| compound | melting point [K], measured |
|---|---|
| In (tetragonal) | 430 |